Values from experiment

composition	electron mobility (experimental) [cm²/(V s)]
InSb (highest value obtained, drift, 300 K)	77000
AlN (film, n-type, Si-doped homoepilayer, 220 K)	730
GaAs (film, 1e+14 carriers per cm³, undoped, OMVPE grown, Hall, 300 K)	5690
PbSe (Fm-3m, cubic, 77 K)	15500
SiC (300 K)	300
As2Se3 (300 K)	15
SiC (6H, low-field, n-type, doping 1e17 cm-3)	350
ZnGeN2 (film, highest obtained, unintentionally n-type, defective film on sapphire)	17